Experiment gives TiO2 (amorphous, film) a work function of 4.4 eV. Experiments find that Au ((111) face) has a work function of 5.3 eV. Experiment gives Y2O3 (effective work function at T, 1900 K) a work function of 3.2 eV. Experiments find that Si (cleaved surface, degenerate n-type) has a work function of 4.8 eV. Experiments find that Pd (mean of literature values, surface cleanliness less certain) has a work function of 5 eV. Experiment gives Ti3SiC2 a work function of 5.1 eV. Experiment gives TbB6 (one of two conflicting values) a work function of 3.3 eV. Experiments find that MgIn2O4 (film, conducting sputtered film, 298 K) has a work function of 4.7 eV. Experiments find that Ni (clean metal electrode) has a work function of 5.2 eV. Experiment gives Eu2O3 (thermionic) a work function of 2.6 eV. Experiment gives Au ((100) face, fcc) a work function of 5.5 eV. Experiments find that YSi2 has a work function of 3 eV. Experiment gives Al (clean surface at 1e-10 Torr) a work function of 4.2 eV. Experiment gives Ni (fcc) a work function of 5 eV. Experiment gives CaO a work function of 2.2 eV. Experiments find that Ni (Richardson plot, bulk metal) has a work function of 5 eV. Experiment gives Cd (average of literature values) a work function of 4.1 eV. Experiments find that BaO (Richardson constant 10^-2) has a work function of 0.99 eV. Experiment gives C a work function of 4.8 eV. Experiment gives Pd (approximate, in vacuum) a work function of 5.2 eV. Experiments find that Ag has a work function of 4 eV. Experiments find that YB12 (compact sample, effective value at 1900 K, 1900 K) has a work function of 4.5 eV. Experiment gives Cs11O3 a work function of 1.4 eV. Experiments find that Ta (approximate mid-value of reported values) has a work function of 4.2 eV. Experiment gives Pb a work function of 4 eV. Experiments find that V has a work function of 4.1 eV. Experiments find that BeO (effective work function at T, 1400 K) has a work function of 4.7 eV. Experiment gives Ag a work function of 4.7 eV. Experiments find that NbN has a work function of 3.9 eV. Experiment gives ZrC (Fm-3m, NaCl type) a work function of 3.6 eV. Experiments find that Lu2O3 (effective work function, 1600 K) has a work function of 3.9 eV. Experiments find that C (amorphous, film, amorphous carbon, field emitter array surface, before oxygen radical treatment) has a work function of 3.6 eV.